| formula | defect level below the conduction band [eV], measured |
|---|---|
| Si (donor, isolated H at bond-centre site, activation energy, for H) | 0.16 |